formula & method & unit cell \\
\hline
LiZn(H2O)2(BP2O8)(H2O) (hexagonal) & experiment & a = 9.469 Å \\
RuS2 (Pa-3, pyrite) & experiment & a = 5.609 Å \\
Ge (diamond structure) & experiment & a = 5.66 Å \\
LiAlSi2O6(H2O) (bikitaite) & experiment & a = 8.607 Å, b = 4.954 Å, c = 7.597 Å \\
Ru (P63/mmc, hcp, 291 K) & experiment & a = 2.699 Å, c = 4.273 Å \\
Ti6C5 (film, ordered hexagonal) & experiment & a = 5.29 Å, c = 9.96 Å \\
K6Sn4(SO4)6Cl2 (P63, apatite) & experiment & a = 10.183 Å \\
Ni3S2 (high-temperature cubic) & experiment & a = 5.217 Å \\
WN (P-6m2, δ, WC type, exact composition uncertain) & experiment & a = 2.893 Å, c = 2.826 Å \\
GdPdSn (TiNiSi type) & experiment & a = 7.254 Å, b = 4.618 Å, c = 7.912 Å \\
ZnGeAs2 (I-42d, chalcopyrite) & experiment & a = 5.67 Å \\
Cu2Se (berzelianite) & experiment & a = 5.85 Å \\
Al(OH)3 (gibbsite, 298 K) & experiment & a = 9.719 Å, b = 5.071 Å, c = 8.641 Å \\
Mg5(SiO4)2(OH)2 (hydroxyl-chondrodite, P21/b setting, monoclinic angle alpha 108.7 deg) & experiment & a = 4.752 Å, b = 10.35 Å, c = 7.914 Å \\
KMnF3 (perovskite) & experiment & a = 4.19 Å \\
MnFe2O4 (Fd-3m, spinel, bulk) & experiment & a = 8.5 Å \\
Ca5(PO4)3Br (P63/m, apatite) & experiment & a = 9.761 Å, c = 6.739 Å \\
MgSiO3 (enstatite (orthorhombic)) & experiment & a = 18.203 Å, b = 8.807 Å, c = 5.202 Å \\
GaAs (diamond-like) & experiment & a = 5.653 Å \\
Sr3(UO2)11O14 & experiment & a = 28.508 Å, b = 8.381 Å, c = 6.733 Å \\
NbB2 (hexagonal) & experiment & a = 3.1 Å, c = 3.3 Å \\
IrAsSe (pyrite-type derivative, 298 K) & experiment & a = 5.94 Å \\
CoSb2 (CoSb2 type, monoclinic) & experiment & a = 6.52 Å, b = 6.38 Å, c = 6.55 Å \\
CsCl0.95Br0.05 (Fm-3m, rock-salt, 833 K) & experiment & a = 7.013 Å \\
LaCo5P3 & experiment & a = 3.651 Å, b = 11.573 Å, c = 11.459 Å \\
BaCeF6 (hexagonal) & experiment & a = 7.34 Å, c = 7.43 Å \\
PrTi2Al20 (Fd-3m, CeCr2Al20 type, 298 K) & experiment & a = 14.723 Å \\
DySe (Fm-3m, NaCl type, 298 K) & experiment & a = 5.69 Å \\
Ca(Co0.5Re0.5)O3 (orthorhombic perovskite) & experiment & a = 5.46 Å, b = 7.71 Å, c = 5.58 Å \\
La1.09Mg1.91Ni9 (R-3m, powder, PuNi3 type) & experiment & a = 4.94 Å, c = 23.819 Å \\
SmI3 (R-3, powder, BiI3 type) & experiment & a = 7.59 Å, c = 20.88 Å \\
Mn7(SiO4)3(OH)2 (leucophoenicite, P21/a setting) & experiment & a = 10.842 Å, b = 4.826 Å, c = 11.324 Å \\